- SiC (approximate value): breakdown field (measured) 3 MV/cm
- SiO2 (amorphous, film, anodic oxide, 2300 A thick): breakdown field (measured) 5.2 MV/cm